Measured properties

When Pb3Fe2TeO9 (cubic perovskite) is measured, the Néel temperature is 380 K.
Researchers measured YMnO3 (Pnma, orthorhombic perovskite, approximate; incommensurate to paramagnetic transition) and found that its Néel temperature is 40 K.
When NiS (B8, first-order transition) is measured, the Néel temperature is 265 K.
Researchers measured CeCu2Ge2 (I4/mmm, ThCr2Si2 type) and found that its Néel temperature is 4.15 K.
Researchers measured CePtSn (TiNiSi type) and found that its Néel temperature is 7.5 K.
Researchers measured Pr0.92Mn1.08O3 (powder) and found that its Néel temperature is 70 K.
Researchers measured CuF2(H2O)2 (C2/m) and found that its Néel temperature is 10.9 K.
When LaSr2Fe3O9 (perovskite, coincides with charge disproportionation) is measured, the Néel temperature is 207 K.